Measured properties

According to lab measurements, (Mo0.8Re0.2)0.99Fe0.01 (Im-3m, bcc) has a Curie-Weiss temperature of -6 K. According to lab measurements, Ce (polycrystalline average) has a Curie-Weiss temperature of -42 K. According to lab measurements, CoRh2O4 (Fd-3m, spinel) has a Curie-Weiss temperature of -30 K. In the laboratory, MnSe0.6Te0.4 (Fm-3m, NaCl type) shows a Curie-Weiss temperature of -275 K.